Measured properties

formula, source, thermal conductivity [W/(m K)]
"ZnO (hexagonal, mean over crystal axes, 150 K)", lab-measured, 134
Li (194 K), lab-measured, 90
"Si (isotopically pure 28Si, at conductivity maximum, 26.5 K)", lab-measured, 29000
W (bcc), lab-measured, 146
"Y (hexagonal, 293 K)", lab-measured, 15
"C (monolayer, graphene, suspended, in ambient air, approximate temperature, in the basal plane, 600 K)", lab-measured, 630
"Al2O3 (R-3c, sapphire, 373 K)", lab-measured, 25.1
"Al (99.75% pure, 83 K)", lab-measured, 255.86
"ZrN (fcc, 293 K)", lab-measured, 20.5
Ag (1000 K), lab-measured, 374
"C (Fd-3m, diamond, isotopically enriched, reduced 13C, approximate, 298 K)", lab-measured, 3600
Fe (1000 K), lab-measured, 32.3